Laboratory data

According to lab measurements, NaNH4SeO4(H2O)2 (II, Se(I)-O2, for Se-O, 148 K) has a bond length of 1.6 Å.